{"formula": "GaAs (acceptor, second level (-/=), Ga site, for Cu)", "source": "measured", "defect level above the valence band [eV]": 0.45}
{"formula": "GaN (acceptor, one of five Zn levels, for Zn)", "source": "measured", "defect level above the valence band [eV]": 0.48}
{"formula": "Si (for Cd)", "source": "measured", "defect level above the valence band [eV]": 0.3}
{"formula": "Si (hole trap, for Fe-divacancy complex)", "source": "measured", "defect level above the valence band [eV]": 0.34}
{"formula": "Si (hole trap, for FeV2 complex (interstitial Fe + divacancy))", "source": "measured", "defect level above the valence band [eV]": 0.184}
{"formula": "Ge (acceptor, for Ga)", "source": "measured", "defect level above the valence band [eV]": 0.0108}
{"formula": "Si (interstitial, 0/+ transition, emission activation energy, for C)", "source": "measured", "defect level above the valence band [eV]": 0.27}
{"formula": "Ge (acceptor, lowest level, for Zn)", "source": "measured", "defect level above the valence band [eV]": 0.03}
{"formula": "GaAs (F-43m, acceptor, for Mn)", "source": "measured", "defect level above the valence band [eV]": 0.113}
{"formula": "Si (donor, +/0, for Pt)", "source": "measured", "defect level above the valence band [eV]": 0.32}
{"formula": "Ge (acceptor, for Ni)", "source": "measured", "defect level above the valence band [eV]": 0.25}
{"formula": "GaAs (acceptor, Ga site, Fe2+ ground state, for Fe)", "source": "measured", "defect level above the valence band [eV]": 0.49}
{"formula": "GaAs (single acceptor (0/-), for Ni)", "source": "measured", "defect level above the valence band [eV]": 0.22}
{"formula": "Si (for dislocation)", "source": "measured", "defect level above the valence band [eV]": 0.35}
{"formula": "GaAs (acceptor, Fe3+/Fe2+, Ga site, ground state, for Fe)", "source": "measured", "defect level above the valence band [eV]": 0.49}
{"formula": "SiC (P63mc, 6H, acceptor, optical ionisation, for B)", "source": "measured", "defect level above the valence band [eV]": 0.73}
{"formula": "Ge (acceptor, A- state, for Ni)", "source": "measured", "defect level above the valence band [eV]": 0.22}
{"formula": "Sn (gray, α, acceptor, for Mg)", "source": "measured", "defect level above the valence band [eV]": 0.001}
{"formula": "Ge (acceptor, first of three levels, for Au)", "source": "measured", "defect level above the valence band [eV]": 0.16}
{"formula": "GaAs (donor, one of two charge states, for EL2 defect (As antisite related))", "source": "measured", "defect level above the valence band [eV]": 0.75}
{"formula": "Ge (first acceptor level of triple acceptor, for Ag)", "source": "measured", "defect level above the valence band [eV]": 0.13}
{"formula": "Si (deep level, depends on quenching rate, for Fe)", "source": "measured", "defect level above the valence band [eV]": 0.4}
{"formula": "Si (donor, for Ag)", "source": "measured", "defect level above the valence band [eV]": 0.31}
{"formula": "GaAs (double donor, lower level (+/2+), As on Ga site, for As antisite (EL2))", "source": "measured", "defect level above the valence band [eV]": 0.5}
{"formula": "InAs (F-43m, acceptor, for Sn)", "source": "measured", "defect level above the valence band [eV]": 0.01}
{"formula": "C (Fd-3m, diamond, acceptor, low doping, for B)", "source": "measured", "defect level above the valence band [eV]": 0.37}
{"formula": "GaAs (acceptor, deep, one of two listed levels, for Cu)", "source": "measured", "defect level above the valence band [eV]": 0.15}
{"formula": "GaAs (acceptor, Cu-related, microscopic identity uncertain, for Cu)", "source": "measured", "defect level above the valence band [eV]": 0.45}
{"formula": "Si (donor, optical transition Fe2+ to Fe2 0, for Fe2 pair)", "source": "measured", "defect level above the valence band [eV]": 0.61}
{"formula": "Ge (acceptor, substitutional, approximate value, for Ga)", "source": "measured", "defect level above the valence band [eV]": 0.01}
{"formula": "Si (donor, pair axis <111>, for Fe-Ga pair)", "source": "measured", "defect level above the valence band [eV]": 0.25}
{"formula": "GaAs (acceptor, Ni3+/Ni2+, Ga site, for Ni)", "source": "measured", "defect level above the valence band [eV]": 0.35}